Experimental results

Researchers measured CuFeO2 (third of four ferric sublattices, broadened lines, for Fe, 12 K) and found that its hyperfine field is 42.3 T.

Researchers measured BaCrFe11O19 (P63/mmc, magnetoplumbite, 4f2 site, for Fe, 298 K) and found that its hyperfine field is 51.4 T.

Researchers measured Fe0.5CrSe2 (for Fe) and found that its hyperfine field is 8.9 T.

When Gd0.6Nd0.4Fe4B4 (Gd site, below magnetic ordering temperature; rare-earth content actually 1+epsilon, for Gd) is measured, the hyperfine field is 24.8 T.

When Fe2O3 (γ, one of two Fe sites, lower isomer shift, for Fe, 300 K) is measured, the hyperfine field is 48.8 T.

Researchers measured Fe (Im-3m, powder, α, main phase in reduced particles, for Fe, 298 K) and found that its hyperfine field is 32.94 T.

When FeS (P-62c, troilite, natural troilite in L5 chondrite, for Fe, 298 K) is measured, the hyperfine field is 31.27 T.

When Fe3(PO4)O3 (Fe(III)b site, 66.7% area, for Fe, 60 K) is measured, the hyperfine field is 43 T.